Experimental results

- CuSO4(H2O)5 (at 589 nm, chalcanthite, triclinic, least principal value): refractive index (measured) 1.5
- TiO2 (film, at 530 nm, evaporated from TiO, substrate 300 C): refractive index (measured) 2.4
- ZnTe (F-43m, at 570 nm, zincblende): refractive index (measured) 3.1
- TiO2 (P42/mnm, at 1014 nm, rutile, in the basal plane, 293 K): refractive index (measured) 2.5